{"formula": "Pt", "source": "experimental", "work function [eV]": 6}
{"formula": "Ba", "source": "experimental", "work function [eV]": 2.29}
{"formula": "Al (metal electrode of tunnel diode)", "source": "experimental", "work function [eV]": 4}
{"formula": "BaSe (cubic, 1043 to 1373 K)", "source": "experimental", "work function [eV]": 2.07}
{"formula": "Ta (Im-3m, (110) face, bcc)", "source": "experimental", "work function [eV]": 4.8}
{"formula": "ZrB2 (probably effective work function, type uncertain)", "source": "experimental", "work function [eV]": 3.7}
{"formula": "RuO2", "source": "experimental", "work function [eV]": 4.8}
{"formula": "CaO (Fm-3m, NaCl type)", "source": "experimental", "work function [eV]": 2}
{"formula": "YB6 (Pm-3m, simple cubic CsCl structure)", "source": "experimental", "work function [eV]": 2.22}
{"formula": "W ((610) face)", "source": "experimental", "work function [eV]": 4.31}
{"formula": "Ta", "source": "experimental", "work function [eV]": 4.22}
{"formula": "W (clean surface)", "source": "experimental", "work function [eV]": 4.62}